Na3AlF6 (at 589 nm, cryolite, anisotropic crystal) by measurement -> refractive index 1.34
Cu(OH)IO3 (at 589 nm, orthorhombic, dimorph of salesite, middle principal value) by measurement -> refractive index 2.046
NaBePO4 (P21/c, at 589 nm, beryllonite, greatest principal value) by measurement -> refractive index 1.5618
Al2O3 (powder, filler pigment) by measurement -> refractive index 1.7
Hf (at 124 nm, along c) by measurement -> refractive index 1.36
Cs2Cu(SO4)2(H2O)6 (at 589 nm, middle principal value, 298 K) by measurement -> refractive index 1.5061
Ge (at 2554 nm, 275 K) by measurement -> refractive index 4.0566
LiBr (Fm-3m, rocksalt) by measurement -> refractive index 1.78
Fe2(SeO3)3(H2O)6 (P21/c, at 589 nm, mandarinoite, middle principal value) by measurement -> refractive index 1.8
MgCO3(H2O)5 (P21/c, at 589 nm, lansfordite, least principal value) by measurement -> refractive index 1.4559
LiLu(SO4)2 (at 589 nm, greatest principal value) by measurement -> refractive index 1.567
Zn4(OH)6SO4(H2O)5 (at 589 nm, greatest principal value) by measurement -> refractive index 1.567
Ge (at 9000 nm) by measurement -> refractive index 4.0053
CdGeAs2 (at 10600 nm, tetragonal, along c) by measurement -> refractive index 3.5911
ZrO2 (at 587.566 nm, cubic, yttria-stabilised cubic zirconia, 298 K) by measurement -> refractive index 2.1588
Al2SiO4F2 (at 589 nm, topaz, natural crystal, middle principal value) by measurement -> refractive index 1.6104
GaO(OH) (at 589 nm) by measurement -> refractive index 1.827
Y2O3 (Ia-3, at 570 nm, 300 K) by measurement -> refractive index 1.915
NaPO3 (at 589 nm, β, greatest principal value) by measurement -> refractive index 1.525
CuI (at 488 nm) by measurement -> refractive index 2.437
NaAl3(PO4)2(OH)4(H2O)2 (at 589 nm, wardite, greatest principal value) by measurement -> refractive index 1.599
Al2O3 (R-3c, at 589 nm, corundum, natural gem, along c) by measurement -> refractive index 1.762
Mg(BO2)(OH) (at 589 nm, szaibelyite, greatest principal value) by measurement -> refractive index 1.65
NaCl (Fm-3m, rocksalt, white light) by measurement -> refractive index 1.544